Measured properties

According to lab measurements, NH2OH (orthorhombic, 298 K) has a formation enthalpy of -115 kJ/mol.